Laboratory data

formula & method & density [g/cm³] \\
\hline
Pb(UO2)4(PO4)2(OH)4(H2O)7 (Cmcm, renardite) & experiment & 4.34 \\
NaAl11O17 (β-Al2O3 type) & experiment & 3.23 \\
NiBr2 (hexagonal, 298 K) & experiment & 5.1 \\
CaMnSiO4 (glaucochroite) & experiment & 3.48 \\
SiTe2 (P-3m1, CdI2 type) & experiment & 4.39 \\
Zr3Al & experiment & 5.971 \\
(NH4)2Mg(SO4)2(H2O)6 & experiment & 1.723 \\
Mg5Ca(CO3)(PO4)3(OH) (P-1, heneuite, measured specific gravity) & experiment & 3.016 \\
PaF4 & experiment & 6.36 \\
U (β, 973 K) & experiment & 18.13 \\
MgSO4(H2O) (kieserite) & experiment & 2.6 \\
WCl5 (298 K) & experiment & 3.88 \\
Zr4Al3 (given as specific gravity) & experiment & 5.3 \\
BaO2(H2O)8 (hexagonal) & experiment & 2.29 \\
La2(CO3)3(H2O)5 (298 K) & experiment & 2.65 \\
CuIn0.7Ga0.3Se2 (I-42d, chalcopyrite) & experiment & 5.69 \\